Measured properties

Task: give the experimental result for Si2N2O (sinoite, 298.15 K).
Answer: standard entropy 45.35 J/(mol K)

Task: give the experimental result for CaFe2O4 (298 K).
Answer: standard entropy 145.18 J/(mol K)

Task: give the experimental result for KAl(SO4)2 (298 K).
Answer: standard entropy 204.6 J/(mol K)

Task: give the experimental result for MoO3 (298 K).
Answer: standard entropy 77.822 J/(mol K)

Q: What standard entropy has been measured for Sr2Bi2O5 (298.15 K)?
A: 261.2 J/(mol K).

Q: What standard entropy has been measured for NaBH4 (I)?
A: 104.7 J/(mol K).

Task: give the experimental result for KBr (Fm-3m, B1, 298.15 K).
Answer: standard entropy 95.94 J/(mol K)

Task: give the experimental result for Fe(OH)2 (298.15 K).
Answer: standard entropy 87.86 J/(mol K)